composition	unit cell (experimental)
ZnGeN2 (β-NaFeO2 type, Pbn21 setting, a = 2a_w)	a = 6.44 Å, b = 5.45 Å, c = 5.19 Å
Co(NH3)3(H2P3O10) (P42/mbc, α,β,γ-tridentate)	a = 12.89 Å, c = 13.52 Å